KF (Fm-3m, NaCl structure, half the experimental lattice constant, for K-F) by measurement -> bond length 2.67 Å
Gd2SiO5 (P21/c, monoclinic, P21/c, average over 7-coordinate Gd1 site, for Gd-O) by measurement -> bond length 2.39 Å
PbLu3Nb6Cl15O6 (mean, apical (outer) Cl ligand, for Nb-Cl) by measurement -> bond length 2.588 Å
K2NiF4 (I4/mmm, K2NiF4 type, shortest of nine K-F distances, for K-F) by measurement -> bond length 2.624 Å
Ba1.14Mo8O16 (triclinic, Mo(1)-Mo(2'), regular clusters, for Mo-Mo) by measurement -> bond length 2.578 Å
UB2 (shortest U-U distance, for U-U) by measurement -> bond length 3.123 Å
LiHoF4 (scheelite, for Li-F) by measurement -> bond length 1.902 Å
Cu16Mg6Si7 (Fm-3m, Th6Mn23 type, for Cu-Si) by measurement -> bond length 2.38 Å
Ba2Pt9B6 (powder, Ba2/3Pt3B2 type, hexagonal, interlayer Pt-Pt distance, for Pt-Pt) by measurement -> bond length 2.65 Å
Zn5(P3O10)2(H2O)17 (mean over all PO4 tetrahedra, for P-O) by measurement -> bond length 1.543 Å
Al2SiO5 (kyanite, mean, octahedral Al1 site, for Al-O) by measurement -> bond length 1.902 Å
CaB2O4 (Pccn, calciborite, shortest, three-coordinated B, for B-O) by measurement -> bond length 1.38 Å
Pd0.9Pt0.1 (average metal-metal distance) by measurement -> bond length 2.75 Å
CrCl2 (four short bonds of Jahn-Teller elongated octahedron, for Cr-Cl) by measurement -> bond length 2.4 Å
Zr (Im-3m, β, bcc, for Zr-Zr, 1135 K) by measurement -> bond length 3.126 Å
PuMn2 (Fd-3m, Cu2Mg type, Pu-rich, for Pu-Mn) by measurement -> bond length 3.023 Å
(Ca2CoO3)0.62CoO2 (powder, misfit-layered, mean Co1-O1 in CoO2 subsystem, modulated structure, for Co-O) by measurement -> bond length 1.9 Å
La0.95Ca0.05MnO3 (Pnma, orthorhombic perovskite, Pnma, Mn-O(I) bond of distorted octahedron, for Mn-O, 4.2 K) by measurement -> bond length 1.956 Å
Cr2O3 (R-3c, corundum, shorter bonds, to outer oxygen faces of the cation pair, for Cr-O) by measurement -> bond length 1.97 Å
XeF6 (Fm-3c, IV (cubic), apical F, hexamer, for Xe-F) by measurement -> bond length 1.76 Å
Mn2SiO4 (Pnma, olivine, mean over the M2 octahedron, for Mn-O) by measurement -> bond length 2.227 Å
K2Pt(CN)4Br0.3(H2O)3 (P4mm, Pt-Pt chain spacing, for Pt-Pt, along c) by measurement -> bond length 2.89 Å
In2O3 (Ia-3, bixbyite, In(2) d site, middle of three pairs, for In-O) by measurement -> bond length 2.19 Å
K2SeO4 (Pnma, shortest K-O, K(1)-O(3), for K-O) by measurement -> bond length 2.64 Å